{"formula": "TaN (Fm-3m, B1 (NaCl))", "source": "experimental", "superconducting temperature [K]": 14.3}
{"formula": "SmFeAsO0.9F0.1 (film, 90% resistance criterion, nominal composition, epitaxial on CaF2(001), inhomogeneous F doping, 11 K wide transition)", "source": "experimental", "superconducting temperature [K]": 35}
{"formula": "In3Sn", "source": "experimental", "superconducting temperature [K]": 5.5}
{"formula": "Tl0.5Pb0.5Sr2Ca0.8Y0.2Cu2O7 (highest value reported; oxygen content 7-delta)", "source": "experimental", "superconducting temperature [K]": 110}
{"formula": "SmFeAsO0.75F0.25 (polycrystal, fluorine content as listed, sintered at 900 C)", "source": "experimental", "superconducting temperature [K]": 57.8}
{"formula": "Gd0.005La0.995", "source": "experimental", "superconducting temperature [K]": 3.7}
{"formula": "PdBi2 (half of normal resistance lost)", "source": "experimental", "superconducting temperature [K]": 1.7}
{"formula": "Sn (mean free path 3550 nm)", "source": "experimental", "superconducting temperature [K]": 3.73}